Reported measurements

## Cr (electroformed, vacuum annealed at 1000 C)
Experimental results
resistivity: 13 μΩ cm

## Cu0.081Pd0.919 (5 wt% Cu, 273 K)
Experimental results
resistivity: 20 μΩ cm

## Au0.448Pd0.552 (273 K)
Experimental results
resistivity: 27 μΩ cm

## Zn (hexagonal, 300 K)
Experimental results
resistivity: 6 μΩ cm

## C (graphite, in the basal plane)
Experimental results
resistivity: 38 μΩ cm

## Mn (α, approximate value)
Experimental results
resistivity: 160 μΩ cm

## Cu (bulk metal standard value, 293 K)
Experimental results
resistivity: 1.7 μΩ cm

## Ir (Fm-3m, fcc, 293 K)
Experimental results
resistivity: 5.1 μΩ cm

## Cu0.99Au0.01 (1 at.% impurity dissolved in Cu)
Experimental results
resistivity: 2.5 μΩ cm

## Pd (ideal, residual resistivity subtracted, 160 K)
Experimental results
resistivity: 5.2 μΩ cm

## NbN1.049 (51.2 at.% N, nitrided wire)
Experimental results
resistivity: 220 μΩ cm

## Ni (polycrystal, well annealed, 293 K)
Experimental results
resistivity: 7.1 μΩ cm

## Rb3C60
Experimental results
resistivity: 4700 μΩ cm

## Au (bulk)
Experimental results
resistivity: 2.4 μΩ cm

## Ta (ideal, residual resistivity subtracted, 80 K)
Experimental results
resistivity: 2.5 μΩ cm

## LaNiO3 (film, 80 nm film on LSAT, 299 K)
Experimental results
resistivity: 610 μΩ cm

## Mg (commercially pure, 293 K)
Experimental results
resistivity: 4.2 μΩ cm

## ThN (high-density zone-melted, interpolated between measurements, 600 K)
Experimental results
resistivity: 34 μΩ cm

## Tl5Te3 (In5Bi3 type, electrical conductivity, 320 K)
Experimental results
resistivity: 370 μΩ cm

## Ba (ideal, residual resistivity subtracted, 80 K)
Experimental results
resistivity: 7.8 μΩ cm

## YBa2Cu3O6.95 (approximate value, optimally doped, along c, 300 K)
Experimental results
resistivity: 5000 μΩ cm

## Mo (cubic, purest metal, from measured resistivity-temperature coefficient product, 273 K)
Experimental results
resistivity: 5 μΩ cm

## Pb (printed as conductivity, 273 K)
Experimental results
resistivity: 19 μΩ cm

## Al (293 K)
Experimental results
resistivity: 2.9 μΩ cm

## Gd (P63/mmc, α, along c, 298 K)
Experimental results
resistivity: 122 μΩ cm

## Cu (Fm-3m, fcc, 293 K)
Experimental results
resistivity: 1.7 μΩ cm

## Mn (α, residual resistivity subtracted, 295 K)
Experimental results
resistivity: 139 μΩ cm

## Be (along c, 298 K)
Experimental results
resistivity: 3.6 μΩ cm

## Fe0.156Ni0.844 (15 wt% Fe, 273 K)
Experimental results
resistivity: 13 μΩ cm

## Rh (273 K)
Experimental results
resistivity: 4.3 μΩ cm

## Cu (hard-drawn conductor wire)
Experimental results
resistivity: 1.8 μΩ cm

## RbC8 (conductivity, in the basal plane, 298 K)
Experimental results
resistivity: 11 μΩ cm